According to lab measurements, Bi2Sr2Ca2Cu3O10 (optimum hole doping) has a superconducting temperature of 110 K. According to lab measurements, GeMo3 (Pm-3n, Cr3Si type) has a superconducting temperature of 1.75 K. In the laboratory, Tl0.5Pb0.5Sr2CaCu2O7 (tetragonal, approximate value) shows a superconducting temperature of 85 K. In the laboratory, CaFeAsF0.8 (20% F vacancies from H elimination) shows a superconducting temperature of 29 K.